BaPtSi3 is a metal ($E_g$ = 0 eV). The band gap of CePtIn is 0 eV, as it is metallic. What is the band gap of CePt2Sn2? It has none, as it is a metal. GePt is metallic, so its band gap is 0 eV.